When AlAs0.08Sb0.92 (film, 1.9e+15 carriers per cm³, n-type, Te-doped, MBE, Hall, 77 K) is measured, the electron mobility is 380 cm²/(V s). When In2O3 (Ia-3, bixbyite, maximum experimental value, melt-grown, Hall, 298 K) is measured, the electron mobility is 200 cm²/(V s). Researchers measured VO2 (low-temperature, just below the transition, along rutile c axis, along c, Hall) and found that its electron mobility is 0.5 cm²/(V s). Researchers measured CdO (Fm-3m, film, rocksalt, n-type, degenerate, 298 K) and found that its electron mobility is 130 cm²/(V s). Researchers measured InSb (6.7e+15 carriers per cm³, n-type, Hall, 77 K) and found that its electron mobility is 168000 cm²/(V s). When Si (n-type, limiting value at high impurity concentration) is measured, the electron mobility is 85 cm²/(V s). Researchers measured InP (film, 5e+14 carriers per cm³, nominally undoped, low pressure MOCVD, Hall, 77 K) and found that its electron mobility is 101000 cm²/(V s). When GaAs (film, 2e+15 carriers per cm³, n-type epitaxial layer, 3 kG, carrier density at 300 K, Hall, 77 K) is measured, the electron mobility is 50000 cm²/(V s). When GaSb (purest material, drift, 300 K) is measured, the electron mobility is 3750 cm²/(V s). When PbS (Fm-3m, rock-salt) is measured, the electron mobility is 550 cm²/(V s). When LiTiS2 (Hall) is measured, the electron mobility is 0.35 cm²/(V s). When C (Fd-3m, film, 1.5e+12 carriers per cm³, diamond, n-type after second deuteration, B-doped 3e19 cm-3, [D]/[B]=1-3, Hall) is measured, the electron mobility is 150 cm²/(V s). Researchers measured GaAs0.99Sb0.01 (film, vapour-grown epitaxial single crystal, 4.7e16 electrons/cm3 at 300 K, 77 K) and found that its electron mobility is 4975 cm²/(V s). Researchers measured GaAs (film, n-type, vapor phase epitaxial, 3.68e14 cm-3 carriers at 300 K, Hall, 77 K) and found that its electron mobility is 107000 cm²/(V s). Researchers measured In0.53Ga0.47As (film, 2.2e+16 carriers per cm³, not intentionally doped, n-type, LPE on semi-insulating InP, Hall, 77 K) and found that its electron mobility is 15900 cm²/(V s). When ZnO (P63mc, wurtzite, n-type, 1e16-1e17 electrons per cm3, approximate, 298 K) is measured, the electron mobility is 150 cm²/(V s).